Laboratory data

formula & method & unit cell \\
\hline
MgO & experiment & a = 4.212 Å \\
SrCo0.6Al0.6Fe10.8O19 (P63/mmc, powder, M-type hexagonal, heated at 650 C, alpha-Fe2O3 also present, 298 K) & experiment & a = 5.88 Å, c = 23.04 Å \\
TiCr1.9 (P63/mmc, MgZn2 type) & experiment & a = 4.927 Å, c = 7.961 Å \\
HfV2 (Fd-3m, C15 (MgCu2 type)) & experiment & a = 7.37 Å \\
YB66 (Fm-3c, YB66 type, boron-rich sample) & experiment & a = 23.44 Å \\
ZnIn2S4 (polytype IIIa) & experiment & a = 3.873 Å, c = 37.067 Å \\
K2NbO3F (I4/mmm, powder, K2NiF4 type) & experiment & a = 3.956 Å, c = 13.67 Å \\
AgAsZn (fluorite-derived) & experiment & a = 5.912 Å \\
NaCo(H2O)2(BP2O8)(H2O) (hexagonal) & experiment & a = 9.447 Å \\
Ag2HgSnS4 (wurtzite-stannite) & experiment & a = 8.203 Å \\
Be3Al2Si6O18 (beryl) & experiment & a = 9.21 Å, c = 9.17 Å \\
BaPuO3 (powder, GdFeO3 type, Pbnm setting) & experiment & a = 6.219 Å, b = 6.19 Å, c = 8.744 Å \\
Pb5Bi6Se14 (powder, monoclinic) & experiment & a = 21.537 Å, b = 4.202 Å, c = 16.028 Å \\
Ca2B6O11(H2O)7 (meyerhofferite) & experiment & a = 6.6 Å, b = 8.33 Å, c = 6.48 Å \\
Hf(SeO3)2 (powder, cubic, 293 K) & experiment & a = 6.48 Å \\
La0.9Sr0.1Ga0.8Ni0.2O3 (ceramic, hexagonal distorted perovskite, LaNiO3 type, subcell; possible superlattice with doubled c) & experiment & c = 6.657 Å \\
KTaO3 & experiment & a = 3.989 Å \\
Li3In2(PO4)3 (β, monoclinic high-temperature modification) & experiment & c = 12.271 Å \\
U6Co (I4/mcm, U6Mn type) & experiment & a = 10.36 Å, c = 5.21 Å \\
EuAgAs (P63/mmc, Ni2In type) & experiment & a = 4.516 Å, c = 8.107 Å \\
Cr4B & experiment & a = 4.26 Å, b = 7.38 Å, c = 14.71 Å \\
Ti3InN (Pm-3m, perovskite) & experiment & a = 4.19 Å \\
Ho2(SO4)3 (orthorhombic) & experiment & a = 12.55 Å, b = 9.07 Å \\
Cu2ZnSiS4 (α, orthorhombic) & experiment & c = 6.135 Å \\